{"formula": "WSi2 (293 to 1273 K)", "source": "lab-measured", "linear thermal expansion coefficient [10⁻⁶/K]": 8.25}
{"formula": "Zn2GeO4 (phenacite type, average over axes, 300 K)", "source": "lab-measured", "linear thermal expansion coefficient [10⁻⁶/K]": 0.7}